Measurements on Rh2MnPb (Fm-3m, L2_1 Heusler, Mn site, for Mn) yield a hyperfine field of 394 kOe.
Measurements on Y3Fe5O12 (octahedral Fe3+, for Fe, 78 K) yield a hyperfine field of 550 kOe.
By experiment, one obtains for Y2Co14B (site 16k2, for Co, 4.2 K) a hyperfine field of 164.3 kOe.
Measurements on Fe75P15C10 (amorphous, average over field distribution, for Fe, 300 K) yield a hyperfine field of 232 kOe.
Measurements on Fe0.187Co0.813Cl2(H2O)2 (component I, 50% intensity, field near b axis, for Fe, 4.2 K) yield a hyperfine field of 138 kOe.
Measurements on Fe3O4 (spinel, averaged Fe2+ and Fe3+ on B sites, for Fe, 300 K) yield a hyperfine field of 470 kOe.
Measurements on Fe3Al (D site, ordered alloy, for Fe, 298 K) yield a hyperfine field of 294 kOe.
By experiment, one obtains for Ni (dilute implanted F impurity, high-field site, 11% of atoms, for F) a hyperfine field of 91 kOe.
By experiment, one obtains for NiFe2O4 (Fd-3m, spinel, B (octahedral) site, for Fe) a hyperfine field of 548 kOe.
By experiment, one obtains for KFeS2 (for Fe, 77 K) a hyperfine field of 215 kOe.
By experiment, one obtains for La0.6Sr0.4FeO3 (R-3c, rhombohedral, Fe5+ sextet, O2-quenched, for Fe, 130 K) a hyperfine field of 259.6 kOe.
Measurements on DyFeO3 (orthoferrite, extrapolated to 0 K, for Fe) yield a hyperfine field of 548 kOe.
By experiment, one obtains for Fe3O4 (magnetite, tetrahedral A site, in mixture with iron niobates, for Fe, 298 K) a hyperfine field of 493 kOe.
By experiment, one obtains for GdFe2 (Fd-3m, polycrystal, MgCu2 type, Fe site 1, easy direction [110], for Fe, 78 K) a hyperfine field of 238 kOe.
Measurements on La0.6Sr0.4FeO3 (R-3c, rhombohedral, Fe3+ sextet 1, N2-quenched, oxygen vacancy 0.023, for Fe, 130 K) yield a hyperfine field of 517 kOe.
Measurements on EuFeO3 (for Fe, 298 K) yield a hyperfine field of 503.3 kOe.